{"formula": "Nb3Cl5O2 (Pnnm, Nb1-Nb2 within cluster, O-bridged edge, for Nb-Nb, 295 K)", "source": "measured", "bond length [Å]": 2.709}
{"formula": "Sc7Cl12N (R-3, for Sc-N)", "source": "measured", "bond length [Å]": 2.296}
{"formula": "(NbSe4)10I3 (P4/mcc, tetragonal, shortest Se-Se pair distance, for Se-Se)", "source": "measured", "bond length [Å]": 2.356}
{"formula": "CdCO3 (R-3c, calcite, for Cd-O)", "source": "measured", "bond length [Å]": 2.32}
{"formula": "LiFeSi2O6 (mean Si-O distance in the silicate tetrahedra, for Si-O)", "source": "measured", "bond length [Å]": 1.62}
{"formula": "As2Se3 (3 short bonds, for As-Se)", "source": "measured", "bond length [Å]": 2.427}
{"formula": "Fe2P2S6 (C2/m, for P-P)", "source": "measured", "bond length [Å]": 2.2}
{"formula": "CsCaF3 (perovskite, for Cs-F)", "source": "measured", "bond length [Å]": 3.2}
{"formula": "KSeCN (within linear SeCN- ion, for C-N)", "source": "measured", "bond length [Å]": 1.12}
{"formula": "TiSe2 (CdI2 type, for Ti-Se)", "source": "measured", "bond length [Å]": 2.52}
{"formula": "Na3(CrMo6O24H6)(H2O)8 (P-1, shortest bond at Mo(1) site, for Mo-O)", "source": "measured", "bond length [Å]": 1.703}
{"formula": "UVO5 (shortest bond, in uranyl group, for U-O)", "source": "measured", "bond length [Å]": 2.05}